Measured properties

Q: What formation enthalpy has been measured for SrMoO4 (tetragonal, 298 K)?
A: -1549.3 kJ/mol.